compound, source, diffusion coefficient [cm²/s]
"Fe (Im-3m, α, dilute solid solution, for W, 1073 K)", lab-measured, 2e-12
"Cr0.088Ni0.40Co0.51 (fcc, main ternary interdiffusion coefficient, Co solvent-fixed frame, for Ni, 1573 K)", lab-measured, 4.7e-10
"Pb (at 0.95 of melting temperature, for Pb)", lab-measured, 1.3e-10
"Ni0.58Al0.42 (Pm-3m, B2, for Co, 1423 K)", lab-measured, 2.6e-10